Experiment gives Zn (rounded to nearest 100 C) a melting point of 400 °C.